In the laboratory, WTe2 (orthorhombic, 298 K) shows a density of 9.4 g/cm³.
In the laboratory, Bi2Se3 (R-3m, trigonal) shows a density of 7.4 g/cm³.
In the laboratory, Rb2GeSe4 (calculated from X-ray cell) shows a density of 4.1 g/cm³.
According to lab measurements, IrBiTe (Pa-3, mayingite, from X-ray cell) has a density of 13 g/cm³.
In the laboratory, HgGaTe2 (tetragonal) shows a density of 7.3 g/cm³.
According to lab measurements, Mg(OH)2 (hexagonal, 298 K) has a density of 2.4 g/cm³.
According to lab measurements, Ca3Al2(SiO4)3 (grossular) has a density of 3.6 g/cm³.
According to lab measurements, Cs2O (hexagonal, 298 K) has a density of 4.7 g/cm³.
According to lab measurements, LaFeO3 (Pnma, orthorhombic) has a density of 6.6 g/cm³.
According to lab measurements, CoSb3 (skutterudite) has a density of 7.6 g/cm³.
According to lab measurements, MnSb (hexagonal, 298 K) has a density of 6.9 g/cm³.
In the laboratory, EuF3 (293 K) shows a density of 6.8 g/cm³.
According to lab measurements, CsMoO2F3 (powder) has a density of 4.2 g/cm³.
In the laboratory, Ca2Cu(OH)4(B(OH)4)2 (P-1, henmilite, X-ray density) shows a density of 2.5 g/cm³.
In the laboratory, AgBr (Fm-3m, rock salt, 300 K) shows a density of 6.5 g/cm³.
In the laboratory, Fe (298 K) shows a density of 7.9 g/cm³.